Laboratory data

C (Fd-3m, diamond, triply degenerate zone-centre mode) was studied experimentally, and its zone-centre TO phonon equals 1332 cm⁻¹.